{"formula": "Ag0.948Al0.052 (294 K)", "source": "experimental", "elastic constant C44 [GPa]": 47.13}